{"formula": "V (fitted to heat capacity near half the Dulong-Petit value, calorimetric)", "source": "experimental", "Debye temperature [K]": 390}
{"formula": "CoSe2 (calorimetric)", "source": "experimental", "Debye temperature [K]": 340}
{"formula": "Si (Fd-3m, diamond type)", "source": "experimental", "Debye temperature [K]": 625}
{"formula": "Nd (elastic, 0 K)", "source": "experimental", "Debye temperature [K]": 163}
{"formula": "CaO (elastic, 298 K)", "source": "experimental", "Debye temperature [K]": 670}
{"formula": "KCl (elastic, 298 K)", "source": "experimental", "Debye temperature [K]": 228}
{"formula": "Pb (bulk value)", "source": "experimental", "Debye temperature [K]": 90}
{"formula": "MgSiO3 (perovskite, from room-temperature mean sound velocity, elastic)", "source": "experimental", "Debye temperature [K]": 1094}
{"formula": "NaI (near 0 K, from T^3 law, calorimetric)", "source": "experimental", "Debye temperature [K]": 164}
{"formula": "Np (low-temperature limit, calorimetric)", "source": "experimental", "Debye temperature [K]": 259}
{"formula": "Sm3Ga5O12 (Ia-3d, garnet, from room-temperature elastic constants, elastic, 293 K)", "source": "experimental", "Debye temperature [K]": 510.5}
{"formula": "Nb (bulk value, not surface)", "source": "experimental", "Debye temperature [K]": 281}